Experimental results

[measured] Fe80P13C7 (amorphous): saturation magnetostriction = 35 10⁻⁶
[measured] Ni0.5Fe0.5 (composition printed as Ni-50% Fe): saturation magnetostriction = 28 10⁻⁶